MnF2 is an insulator whose band gap is 9.0 eV.

What is the band gap of CdF2? It is approximately 8.0 eV.